Values from experiment

composition & method & thermal conductivity [W/(m K)] \\
\hline
ThO2 (1500 K) & experiment & 3.2 \\
Mo (monofilament, along fibre) & experiment & 145 \\
Fe (polycrystal, commercial purity) & experiment & 73 \\
AlSb (undoped, 298 K) & experiment & 60 \\
Zn & experiment & 102.4 \\
TaN & experiment & 10 \\
UO2 (ceramic, sintered, 1273 K) & experiment & 2.9 \\
Sn24P19.3Br8 (Pm-3n, type-I clathrate, 140 K) & experiment & 1.75 \\
NbB2 (hexagonal, 296 K) & experiment & 17 \\
Ta4AlC3 (298 K) & experiment & 38.4 \\
Cs (100 K) & experiment & 40 \\
C (monolayer, graphene, suspended, 1.5 um long, 0.85 um wide, in the basal plane, 1000 K) & experiment & 310 \\
Al6Si2O13 (ceramic, mullite, bulk density 3.08 g/cm3) & experiment & 5.9 \\
SiC (373 K) & experiment & 125 \\
Ce (γ, fcc, 298 K) & experiment & 10.9 \\
Hg (solid, pure, solid, 83 K) & experiment & 33 \\